Experimental results

According to lab measurements, Na8(Al6Si6O24)SO4 (nosean, cubic, 473 to 773 K) has a linear thermal expansion coefficient of 19 10⁻⁶/K.
According to lab measurements, Ta2Be17 (polycrystal, 300 to 589 K) has a linear thermal expansion coefficient of 11.2 10⁻⁶/K.
According to lab measurements, SrF2 (Fm-3m, powder, fluorite, 303 K) has a linear thermal expansion coefficient of 16.28 10⁻⁶/K.
In the laboratory, LaCrO3 (hexagonal, above the 240-290 C phase transition) shows a linear thermal expansion coefficient of 9.5 10⁻⁶/K.